In the laboratory, Na (ideally pure, 150 K) shows a resistivity of 2 μΩ cm.
In the laboratory, Co2Cr0.6Fe0.4Al (Fm-3m, polycrystal, L2_1) shows a resistivity of 60 μΩ cm.
In the laboratory, Cu0.977Al0.023 (alloy, composition converted from wt%, 100 K) shows a resistivity of 3.22 μΩ cm.
According to lab measurements, Sb (film, electrodeposited) has a resistivity of 32 μΩ cm.
According to lab measurements, Gd (hexagonal) has a resistivity of 140.5 μΩ cm.
According to lab measurements, U3Si (bct, up to 1070 K) has a resistivity of 75 μΩ cm.
In the laboratory, Ag (given as conductivity, nominally pure, 298 K) shows a resistivity of 1.47 μΩ cm.
According to lab measurements, Pb (fcc, 293 K) has a resistivity of 20.65 μΩ cm.
According to lab measurements, Au (fcc, conductivity, 273 K) has a resistivity of 2.22 μΩ cm.
According to lab measurements, Cu (273 K) has a resistivity of 1.543 μΩ cm.
According to lab measurements, Cd (at normal temperature, along a) has a resistivity of 6.54 μΩ cm.
According to lab measurements, Cd (293 K) has a resistivity of 6.84 μΩ cm.
According to lab measurements, Nb0.509C0.491 (ceramic, sintered powder, 300 K) has a resistivity of 41.3 μΩ cm.
In the laboratory, Ag (commercially pure metal, 293 K) shows a resistivity of 1.63 μΩ cm.
According to lab measurements, Tm (residual resistivity subtracted, 295 K) has a resistivity of 62 μΩ cm.
According to lab measurements, Cu0.575Mn0.425 (373 K) has a resistivity of 118.2 μΩ cm.
In the laboratory, Fe0.592Ni0.408 (300 K) shows a resistivity of 62.5 μΩ cm.
According to lab measurements, Lu (P63/mmc, hcp) has a resistivity of 53 μΩ cm.
According to lab measurements, Cu0.9254Au0.0746 (293 K) has a resistivity of 5.28 μΩ cm.
According to lab measurements, Sb (293 K) has a resistivity of 38.6 μΩ cm.
According to lab measurements, TaB (Cmcm, CrB type, approximate value) has a resistivity of 100 μΩ cm.
According to lab measurements, Ga (293 K) has a resistivity of 13 μΩ cm.
In the laboratory, Th (fcc, approximate value, residual resistivity included, 273 K) shows a resistivity of 13 μΩ cm.
According to lab measurements, Ru (film, thin film, thermal ALD at 270 C with oxygen) has a resistivity of 15 μΩ cm.
In the laboratory, Pd (polycrystal, 1473.2 K) shows a resistivity of 42 μΩ cm.
In the laboratory, Mo (bcc, 273 K) shows a resistivity of 5.03 μΩ cm.
According to lab measurements, MoB2 (hexagonal) has a resistivity of 40 μΩ cm.
According to lab measurements, Au0.563Cu0.437 has a resistivity of 14.2 μΩ cm.
According to lab measurements, NbC (Fm-3m, NaCl type) has a resistivity of 51 μΩ cm.
In the laboratory, Ta (bulk) shows a resistivity of 12.4 μΩ cm.
In the laboratory, Dy (α, along c, 298 K) shows a resistivity of 76.6 μΩ cm.
In the laboratory, Ag0.497Pd0.503 (400 K) shows a resistivity of 32.4 μΩ cm.